When LuB12 is measured, the linear thermal expansion coefficient is 3.4 10⁻⁶/K.
When Nb0.985Re0.015 (provisional smoothed values, annealed, 1400 K) is measured, the linear thermal expansion coefficient is 8.4 10⁻⁶/K.
Researchers measured LiNbO3 (approximate value, along c) and found that its linear thermal expansion coefficient is 5 10⁻⁶/K.
Researchers measured Cu0.676Zn0.324 (well-annealed, provisional values, 500 K) and found that its linear thermal expansion coefficient is 20 10⁻⁶/K.